Measured properties

compound & method & thermal conductivity [W/(m K)] \\
\hline
AlN (ceramic, translucent ceramic) & experiment & 95 \\
Fe (α) & experiment & 78 \\
Cu0.381Ni0.619 (composition converted from wt%, 293 K) & experiment & 22 \\
AlN (ceramic, typical commercial ceramic) & experiment & 170 \\
Cu0.854Zn0.146 (wrought, 273 to 373 K) & experiment & 156 \\
Ir (200 K) & experiment & 153 \\
MgF2 (polycrystal, hot-pressed) & experiment & 15 \\
V (polycrystal, 573.2 K) & experiment & 33 \\
Fe (173 K) & experiment & 97 \\
W (298 K) & experiment & 160 \\
CaCO3 (R-3c, calcite, in the basal plane, 298 K) & experiment & 4.1 \\
Sb (273 to 323 K) & experiment & 21 \\